According to lab measurements, Ca5H2Si6O18(H2O)6 (plombierite) has a density of 2.02 g/cm³.
In the laboratory, PbSO4 (Pnma, anglesite) shows a density of 6.38 g/cm³.